Measured properties

formula	linear thermal expansion coefficient (lab-measured) [10⁻⁶/K]
AlN (ceramic, typical value, 293 to 1273 K)	5.5
Al2O3 (R-3c, sapphire, along [0-110])	7.9